Measured properties

According to lab measurements, Cu (Fm-3m, fcc, 273 to 573 K) has a linear thermal expansion coefficient of 17.6 10⁻⁶/K.
In the laboratory, Fe (100 K) shows a linear thermal expansion coefficient of 6 10⁻⁶/K.
According to lab measurements, NH4H2AsO4 (KH2PO4 type, along a, 293 K) has a linear thermal expansion coefficient of 18.6 10⁻⁶/K.
In the laboratory, Al2TiO5 (orthorhombic, along a, 298 to 1273 K) shows a linear thermal expansion coefficient of -2.4 10⁻⁶/K.
In the laboratory, Tb (P63/mmc, polycrystal, α, hcp) shows a linear thermal expansion coefficient of 8.5 10⁻⁶/K.
In the laboratory, LiNbO3 (along c) shows a linear thermal expansion coefficient of 2 10⁻⁶/K.
In the laboratory, AlN (polycrystal) shows a linear thermal expansion coefficient of 4.6 10⁻⁶/K.
According to lab measurements, Cu (hard-drawn) has a linear thermal expansion coefficient of 16.8 10⁻⁶/K.
According to lab measurements, SiO2 (α-quartz, along a) has a linear thermal expansion coefficient of 12.38 10⁻⁶/K.
In the laboratory, Gd (along a, 500 K) shows a linear thermal expansion coefficient of 6 10⁻⁶/K.
In the laboratory, Lu2W3O12 (orthorhombic, along a, 400 to 923 K) shows a linear thermal expansion coefficient of -9.9 10⁻⁶/K.
In the laboratory, Pb (90 to 287 K) shows a linear thermal expansion coefficient of 27.08 10⁻⁶/K.
In the laboratory, Mg2Si2O6 (P21/c, clinoenstatite, mean from room temperature, along a*) shows a linear thermal expansion coefficient of 8.2 10⁻⁶/K.
In the laboratory, PbTiO3 (average, range spans the Curie temperature, 373 to 873 K) shows a linear thermal expansion coefficient of -5.4 10⁻⁶/K.
According to lab measurements, Al2SiO5 (kyanite, along a, 298 to 1073 K) has a linear thermal expansion coefficient of 7.5 10⁻⁶/K.
In the laboratory, Al2O3 (ceramic, not stated whether mean up to T, 1773 K) shows a linear thermal expansion coefficient of 9.6 10⁻⁶/K.
In the laboratory, SiO2 (quartz, in the basal plane) shows a linear thermal expansion coefficient of 13.7 10⁻⁶/K.
In the laboratory, La0.84Sr0.16MnO3 shows a linear thermal expansion coefficient of 11.6 10⁻⁶/K.
According to lab measurements, C (amorphous, glassy carbon, 298 to 1273 K) has a linear thermal expansion coefficient of 2 10⁻⁶/K.
According to lab measurements, NiAl has a linear thermal expansion coefficient of 15.1 10⁻⁶/K.
In the laboratory, UO2 (ceramic) shows a linear thermal expansion coefficient of 10.5 10⁻⁶/K.
According to lab measurements, Ti (381 K) has a linear thermal expansion coefficient of 8.07 10⁻⁶/K.
According to lab measurements, MgSiO3 (protoenstatite, 293 to 1273 K) has a linear thermal expansion coefficient of 11 10⁻⁶/K.
In the laboratory, Be (wire) shows a linear thermal expansion coefficient of 11.6 10⁻⁶/K.
According to lab measurements, TiSi (643 to 1343 K) has a linear thermal expansion coefficient of 10.4 10⁻⁶/K.
According to lab measurements, Zn (along c, 173 to 213 K) has a linear thermal expansion coefficient of 65.4 10⁻⁶/K.
In the laboratory, TbBaCo3ZnO7 (ceramic, mean, in air, oxygen content nonstoichiometric (delta), 298 to 1173 K) shows a linear thermal expansion coefficient of 9.45 10⁻⁶/K.
According to lab measurements, Rh (Fm-3m, cubic close packed, 298 to 1773 K) has a linear thermal expansion coefficient of 12.15 10⁻⁶/K.
In the laboratory, Cu (mean value at room temperatures, 298 K) shows a linear thermal expansion coefficient of 17 10⁻⁶/K.
According to lab measurements, ZrO2 (ceramic, tetragonal (Y-TZP), yttria-stabilised) has a linear thermal expansion coefficient of 10 10⁻⁶/K.
According to lab measurements, ZrSiO4 (I41/amd, zircon, along c, 293 K) has a linear thermal expansion coefficient of 6 10⁻⁶/K.
In the laboratory, LiAlSi2O6 (β-spodumene, mean linear, 293 to 1273 K) shows a linear thermal expansion coefficient of 0.9 10⁻⁶/K.